Values from experiment

## Mg(OH)2 (trigonal, 298 K)
Measured results
standard entropy: 63.1 J/(mol K)

## Ta2C (α, hexagonal, 298 K)
Measured results
standard entropy: 81.6 J/(mol K)

## U (Cmcm, A20, 298 K)
Measured results
standard entropy: 50.33 J/(mol K)

## MgSiO3 (α1, 298 K)
Measured results
standard entropy: 67.78 J/(mol K)